Measured properties

Experiments find that Mg(H2O)6(Sb(OH)6)2 has a unit cell of a = 16.11 Å, c = 9.86 Å.